Laboratory data

Experiment gives NpN (congruent, at about 10 atm) a melting point of 2830 °C.

Experiments find that LaBa2Cu3O7 (incongruent (peritectic decomposition), in air, oxygen content nominal) has a melting point of 1080 °C.